Laboratory data

composition & method & Curie temperature [°C] \\
\hline
Co0.3Zn0.7Fe2O4 & experiment & 82 \\
Mn0.5Zn0.5Fe2O4 (spinel) & experiment & 100 \\